Values from experiment

[experimental] CaZn5 (P6/mmm, CaZn5 type): unit cell = a = 5.416 Å, c = 4.191 Å
[experimental] FeNb3S6 (P6322): unit cell = a = 5.76 Å, c = 12.15 Å
[experimental] CsCeSiSe4 (orthorhombic): unit cell = a = 6.676 Å, b = 7.053 Å, c = 18.41 Å
[experimental] Cu3(VO4)2 (mcbirneyite, triclinic): unit cell = a = 5.342 Å, b = 6.51 Å, c = 5.18 Å
[experimental] NbTi (cubic): unit cell = a = 3.31 Å
[experimental] LuBa2Cu3O7 (film, epitaxial (001) MOCVD film on LaAlO3, oxygen annealed): unit cell = c = 11.67 Å
[experimental] Ga3PO7 (R3m, 293 K): unit cell = a = 7.897 Å, c = 6.757 Å
[experimental] Cs2H2P2O7: unit cell = a = 7.967 Å, b = 9.055 Å, c = 11.404 Å
[experimental] FeOOH (goethite): unit cell = c = 4.64 Å
[experimental] Co0.2Mg1.8SnO4 (Fd-3m, spinel): unit cell = a = 8.64 Å
[experimental] NaH (rock salt): unit cell = a = 4.89 Å
[experimental] La2PbS4 (cubic): unit cell = a = 8.767 Å